Task: give the experimental result for SrTiO3 (Pm-3m, cubic perovskite, indirect, approximate).
Answer: band gap 3.3 eV